Measured properties

[measured] Pt (polycrystal, cast, 291 K): Young's modulus = 168 GPa